ZnS (β) by measurement -> unit cell a = 5.406 Å
PbNa(PO3)3 (PbLi(PO3)3 type) by measurement -> unit cell a = 7.159 Å, b = 7.769 Å, c = 6.791 Å
(MgO)(Al2O3)1.21 (Fd-3m, ceramic, spinel, undoped) by measurement -> unit cell a = 8.065 Å
Ti2Fe (E9_2) by measurement -> unit cell a = 11.31 Å
Na6CaAl6Si6O24(CO3)(H2O)2 (P63, cancrinite) by measurement -> unit cell a = 12.75 Å, c = 5.14 Å
B (β, rhombohedral, hexagonal axes) by measurement -> unit cell a = 10.944 Å, c = 23.811 Å
Ca9H2Si6O18(OH)8(H2O)6 (jennite) by measurement -> unit cell a = 10.593 Å, b = 7.284 Å, c = 10.839 Å
CuBrSe3 (orthorhombic) by measurement -> unit cell a = 14.344 Å, b = 7.678 Å, c = 4.469 Å
Co(NH3)5(H2O)SO4I (Fm-3m, K2PtCl6 type (J1_1)) by measurement -> unit cell a = 10.64 Å
FeAl (simple cubic) by measurement -> unit cell a = 2.89 Å
Ti5Sn3 (hexagonal) by measurement -> unit cell a = 8.049 Å, c = 5.454 Å
TiO (Fm-3m, B1, 298 K) by measurement -> unit cell a = 4.182 Å
RbAlSi3O8 (feldspar) by measurement -> unit cell a = 8.839 Å, b = 13.034 Å, c = 7.182 Å
Bi0.96Sm0.04Fe0.98Mn0.02O3 (R3c, film, hexagonal axes, nominal composition, coexisting with Pnma phase) by measurement -> unit cell a = 5.58 Å, c = 13.66 Å
Al2O3 (Fd-3m, γ, spinel type) by measurement -> unit cell a = 7.91 Å
Rb2KWO3F3 (Fm-3m, cubic Fm-3m) by measurement -> unit cell a = 8.917 Å